{"formula": "Sn (I41/amd, at 580 nm, tetragonal, R1, higher of two polarisations)", "source": "measured", "reflectance [%]": 88}